Experimental results

| composition | interstitial migration energy [kcal/mol], measured |
|---|---|
| SrF2 (for F) | 23 |
| AgI (α, for Ag) | 1.3 |